- Sr: bulk plasmon energy (lab-measured) 8.1 eV